Reported measurements

[experimental] La0.77Sr0.23Mn0.9Cu0.1O3 (rhombohedral): Curie temperature = 325 K
[experimental] BaCoFe17O27 (W-type hexaferrite): Curie temperature = 703 K
[experimental] UAsTe: Curie temperature = 62 K
[experimental] Co2HfSn: Curie temperature = 394 K
[experimental] Pr0.5Sr0.5MnO3 (approximate, at 100 Oe): Curie temperature = 275 K
[experimental] Ba2Mg2Fe12O22 (Y-type hexaferrite): Curie temperature = 553 K
[experimental] CeCuGe: Curie temperature = 10.5 K
[experimental] ErFe9Mn3 (I4/mmm, ThMn12 type, in 50 Oe): Curie temperature = 310 K
[experimental] Ho (ferromagnetic to antiferromagnetic transition): Curie temperature = 19 K
[experimental] GdCo10V2 (I4/mmm, ThMn12 type): Curie temperature = 492 K
[experimental] La0.56Pb0.44MnO3 (first of two determination methods): Curie temperature = 355 K
[experimental] CoCr2O4 (Fd-3m, polycrystal, spinel, ferrimagnetic onset): Curie temperature = 96 K
[experimental] LaCoO3 (film, tensile-strained epitaxial film on LSAT(110), onset at 0.1 T): Curie temperature = 94 K
[experimental] TbMn6Sn6: Curie temperature = 423 K
[experimental] UNi2 (P63/mmc, hexagonal Laves): Curie temperature = 21 K
[experimental] Sn2Mn2O7 (P2/m, monoclinic layered perovskite): Curie temperature = 41 K
[experimental] FeRh (Pm-3m, CsCl type, approximate; first-order transition to antiferromagnetic state on cooling at 320-340 K): Curie temperature = 670 K
[experimental] La0.74Pb0.26MnO3 (first of two determination methods): Curie temperature = 328 K
[experimental] Sr2FeReO6 (double perovskite): Curie temperature = 400 K
[experimental] EuFe2(As0.7P0.3)2 (Eu sublattice, coexisting with superconductivity, for Eu): Curie temperature = 20 K
[experimental] CuFe2O4 (amorphous, film, rf sputtered, possibly contains ordered clusters): Curie temperature = 720 K
[experimental] Gd0.14Cu0.86 (amorphous, film, approximate, M vs T at 10 kOe): Curie temperature = 35 K
[experimental] Rb0.53Co(Fe(CN)6)0.8(H2O)3.4 (powder, face-centered cubic Prussian blue type, photoinduced metastable state after 500-750 nm irradiation at 5 K; no ordering before irradiation): Curie temperature = 22 K
[experimental] Gd1.5Y1.5Fe4.5Al0.5O12 (garnet): Curie temperature = 493 K
[experimental] Cu2OSeO3 (P213, approximate): Curie temperature = 60 K
[experimental] CoS2 (approximate): Curie temperature = 122 K
[experimental] Ni3Al (Pm-3m, Cu3Au type): Curie temperature = 41.5 K
[experimental] Pd0.6Cr0.4 (weak ferromagnet, annealed at 790 K): Curie temperature = 520 K
[experimental] Ga0.965Mn0.035As (film, approximate value, MBE-grown 150 nm film): Curie temperature = 70 K
[experimental] Ce2Ni7: Curie temperature = 48 K
[experimental] Ba2FeMoO6 (ferrimagnetic, approximate): Curie temperature = 355 K
[experimental] Ho0.6Gd0.4Al2 (in a field of 19 kOe): Curie temperature = 87 K